Laboratory data

composition & method & refractive index \\
\hline
Na2SO4 (at 589 nm) & experiment & 1.48 \\
AgCl (at 589 nm, cubic, 298 K) & experiment & 2.0668 \\
Na2Si2O5 (at 589 nm, natrosilite, least principal value) & experiment & 1.507 \\
Ca(H2PO4)2 (P-1, at 610 nm, triclinic, middle principal value) & experiment & 1.572 \\
SrCO3 (at 589 nm, strontianite, natural, 0.3 wt% BaO, 0.15 wt% CaO, least principal value) & experiment & 1.522 \\
(NH4)4CdCl6 (at 589 nm, along c, 298 K) & experiment & 1.6042 \\
ZnSO4(H2O)7 (at 656.3 nm, goslarite, middle principal value) & experiment & 1.4776 \\
LiB3O5 (Pna21, at 435.8 nm, middle principal value) & experiment & 1.6148 \\
Cu2(SO4)O (at 589 nm, dolerophanite, middle principal value) & experiment & 1.82 \\
Zn2Fe(PO4)2(H2O)4 (at 589 nm, phosphophyllite, greatest principal value) & experiment & 1.621 \\
LiB3O5 (Pna21, at 589.3 nm, middle principal value) & experiment & 1.6035 \\
Na2Sn(OH)6 (at 589 nm, along c) & experiment & 1.582 \\
NaBa3Si2B7O16(OH)4 (C2/c, at 589 nm, garrelsite, middle principal value) & experiment & 1.633 \\
SiO2 (amorphous, film, plasma deposited at 200 C) & experiment & 1.47 \\
SiO2 (at 650 nm, alpha-quartz, along c, 298 K) & experiment & 1.55 \\
SiO2 (powder, quartz, 99% SiO2 filler) & experiment & 1.55 \\